compound	unit cell (experimental)
ErGaMnO4 (R-3m, (1,1)-type)	a = 3.474 Å, c = 25.3 Å
Li0.8Ti2.2O4 (Fd-3m, spinel, approximate value, at approximate homogeneity limit)	a = 8.4 Å
TiB2 (P6/mmm, C32)	a = 3.02 Å, c = 3.21 Å
Ca(UO2)(CO3)2(H2O)3 (metazellerite)	a = 9.718 Å, b = 18.226 Å, c = 4.965 Å
Mg3Si4O10(OH)2 (talc, in natural mixture with chlorite)	b = 9.15 Å
Fe3O4 (inverse spinel)	a = 8.396 Å
NiU3O10 (powder, hexagonal, probably subcell)	a = 3.78 Å, c = 4.04 Å
Eu3Sb4S9 (orthorhombic)	c = 4 Å
Cu2SiS3 (orthorhombic, high-temperature modification)	c = 6.046 Å
Na (Im-3m, bcc, cubic phase at the 23 K martensitic transition)	a = 4.23 Å
Fe2.8Sn0.2O4 (powder)	a = 8.453 Å
ReCl3 (R-3m)	a = 10.27 Å, c = 20.37 Å
C60 (fcc 3D polymer, monomer compressed at 15 GPa, 550 C; pseudo-cubic cell, true symmetry possibly R-3)	a = 11.93 Å
UN (fcc)	a = 4.88 Å
AcOCl (P4/nmm, PbFCl type)	a = 4.25 Å
LiInS2 (orthorhombic)	a = 6.89 Å, b = 8.06 Å, c = 6.48 Å